Experimental results

Task: give the experimental result for HgO (montroydite, 298 K).
Answer: standard entropy 16.8 cal/(mol K)

Task: give the experimental result for Fe0.877S (monoclinic pyrrhotite, 298 K).
Answer: standard entropy 14.5 cal/(mol K)